Reported measurements

Measurements on K3Na(SO4)2 (glaserite) yield a density of 2.697 g/cm³.